Measured properties

NaF (298 K) | experimental | heat capacity 46.85 J/(mol K)
Sn (gray tin, 298 K) | experimental | heat capacity 25.28 J/(mol K)
PbI2 (298.15 K) | experimental | heat capacity 77.6 J/(mol K)
ZrO2 (298 K) | experimental | heat capacity 56.1 J/(mol K)
Sn (gray, 298 K) | experimental | heat capacity 25.7 J/(mol K)
AgBr (cubic, 273 K) | experimental | heat capacity 54 J/(mol K)
U3O7 (298 K) | experimental | heat capacity 215.5 J/(mol K)
CaC2 (298 K) | experimental | heat capacity 62.34 J/(mol K)